Experimental results

formula	defect level above the valence band (experimental) [eV]
Si (donor, interstitial Os, for Os)	0.3
Si (acceptor, substitutional, for Zn)	0.32
SiC (P63mc, 6H, acceptor, thermal ionisation energy, one of two levels, for Be)	0.4
Ge (acceptor, substitutional, ionisation energy, for In)	0.011